Experimental results

GaP (cubic -43m) by measurement -> piezoelectric coefficient e14 -0.1 C/m²